Measured properties

Cd was studied experimentally, and its heat of fusion equals 6.067 kJ/mol.
GaAs was studied experimentally, and its heat of fusion equals 87 kJ/mol.
As measured, Na5Pb2 is found to have a heat of fusion of 50.3 kJ/mol.
KCl was studied experimentally, and its heat of fusion equals 26.5 kJ/mol.
As measured, SbBr3 is found to have a heat of fusion of 14.7 kJ/mol.
Tl was studied experimentally, and its heat of fusion equals 4.21 kJ/mol.
As measured, CsI is found to have a heat of fusion of 25.82 kJ/mol.
As measured, K2S is found to have a heat of fusion of 16.2 kJ/mol.
As measured, CuCl is found to have a heat of fusion of 7.08 kJ/mol.
Ca was studied experimentally, and its heat of fusion equals 8.4 kJ/mol.
As measured, B2O3 is found to have a heat of fusion of 22 kJ/mol.
As measured, O2 (solid) is found to have a heat of fusion of 0.4 kJ/mol.
Ca was studied experimentally, and its heat of fusion equals 8.554 kJ/mol.
Er (P63/mmc, hcp) was studied experimentally, and its heat of fusion equals 19.9 kJ/mol.
KClO3 was studied experimentally, and its heat of fusion equals 21 kJ/mol.
As measured, Te (P3121, A8) is found to have a heat of fusion of 17.489 kJ/mol.
As measured, V is found to have a heat of fusion of 20.8 kJ/mol.
As measured, ScF3 is found to have a heat of fusion of 62.63 kJ/mol.
As measured, Tl2CO3 is found to have a heat of fusion of 18.4 kJ/mol.
As measured, AgBr is found to have a heat of fusion of 9.122 kJ/mol.
Pb was studied experimentally, and its heat of fusion equals 4.86 kJ/mol.
As measured, NaClO3 is found to have a heat of fusion of 22.59 kJ/mol.
FeGe (effective value) was studied experimentally, and its heat of fusion equals 38 kJ/mol.
As measured, Kr (solid) is found to have a heat of fusion of 1.64 kJ/mol.